Values from experiment

Pt0.798Ir0.202 (80 wt% Pt, 20 wt% Ir) by measurement -> resistivity 32 μΩ cm
Ir (given as electrical conductivity) by measurement -> resistivity 5.26 μΩ cm
Ta2C (hexagonal L'3 type) by measurement -> resistivity 80 μΩ cm
Rb (291 K) by measurement -> resistivity 12 μΩ cm
NiTi (austenite) by measurement -> resistivity 100 μΩ cm
Zr (300 K) by measurement -> resistivity 43.3 μΩ cm
Cu (oxygen-free copper, annealed, 77 K) by measurement -> resistivity 0.19 μΩ cm
ThN (high-density zone-melted, interpolated between measurements, 200 K) by measurement -> resistivity 10.5 μΩ cm
Al (5N purity, RRR about 1000, 77 K) by measurement -> resistivity 0.23 μΩ cm
Cd (near room temperature, 298 K) by measurement -> resistivity 6.83 μΩ cm
Cr (800 K) by measurement -> resistivity 34.6 μΩ cm
Fe (ideal, residual resistivity subtracted, 295 K) by measurement -> resistivity 9.8 μΩ cm
Pb (commercial purity, typical) by measurement -> resistivity 21 μΩ cm
Cu (hard drawn, 293 K) by measurement -> resistivity 1.77 μΩ cm
Cu2SiTe3 (conductivity, metallic, 298 K) by measurement -> resistivity 2500 μΩ cm
Pt (residual resistivity subtracted, 295 K) by measurement -> resistivity 10.42 μΩ cm
Ti (P63/mmc, polycrystal, hcp, 273 K) by measurement -> resistivity 42.67 μΩ cm
TaGeSi (298 K) by measurement -> resistivity 60 μΩ cm
Ag0.497Pd0.503 (polycrystal, 273 K) by measurement -> resistivity 31.2 μΩ cm
Mg (99.80% pure, 298 K) by measurement -> resistivity 4.46 μΩ cm
La (hcp) by measurement -> resistivity 57 μΩ cm
Zn (approximate value) by measurement -> resistivity 6 μΩ cm
Pb (293 K) by measurement -> resistivity 20.66 μΩ cm
Pt0.566Cu0.434 (Pt-20 wt% Cu, solid solution, 293 K) by measurement -> resistivity 82.5 μΩ cm